GaAs (coherent phonon oscillation, photoexcited at 1e18 carriers per cm3) by measurement -> zone-centre LO phonon 8.8 THz
CdTe (300 K) by measurement -> zone-centre LO phonon 5.08 THz
SrO (Fm-3m, rock salt, 300 K) by measurement -> zone-centre LO phonon 14.47 THz
C (Fd-3m, diamond) by measurement -> zone-centre LO phonon 39.9 THz
AlSb (F-43m, zincblende) by measurement -> zone-centre LO phonon 10.19 THz
BP by measurement -> zone-centre LO phonon 25 THz
GaAs (n-doped, photoexcited, uncoupled LO mode, 298 K) by measurement -> zone-centre LO phonon 8.8 THz
RbCl by measurement -> zone-centre LO phonon 5.284 THz
InSb (cubic) by measurement -> zone-centre LO phonon 5.7 THz
GaAs (F-43m, zincblende) by measurement -> zone-centre LO phonon 8.84 THz
GaAs (295 K) by measurement -> zone-centre LO phonon 8.739 THz